Measured properties

Task: give the experimental result for (La0.6Sr0.4)0.99Fe0.8Co0.2O3 (oxygen content 3-delta, 373 to 1273 K).
Answer: linear thermal expansion coefficient 19.5 10⁻⁶/K